composition & method & band gap [eV] \\
\hline
Eu3InP3 (approximate, from ln rho = Eg/2kT fit over 130-300 K, resistivity vs temperature) & experiment & 0.5 \\
ZnP2 (monoclinic, direct, exciton series limit, E parallel c, exciton reflection spectra, along c, 4.2 K) & experiment & 1.6 \\